In the laboratory, MnO2 (at 589 nm, pyrolusite) shows a refractive index of 2.4.